{"formula": "Gd2Co17", "source": "experimental", "saturation magnetisation [T]": 0.754}
{"formula": "Y1.03Gd1.29Yb0.68Al0.7Fe4.3O12 (Ia-3d, film, garnet, LPE epitaxial film on (111) Gd3Ga5O12)", "source": "experimental", "saturation magnetisation [T]": 0.0175}
{"formula": "CrO2 (powder, approximate, submicron recording particles)", "source": "experimental", "saturation magnetisation [T]": 0.6}
{"formula": "Co (hexagonal, 0 K)", "source": "experimental", "saturation magnetisation [T]": 1.8}